compound, source, superconducting temperature [K]
"Ti0.1975Zr0.1975Nb0.1975Ta0.1975W0.21 (Im-3m, film, bcc)", lab-measured, 4.1
"YBa2Cu3O6.9 (ceramic, zero resistance, slow-cooled sample)", lab-measured, 89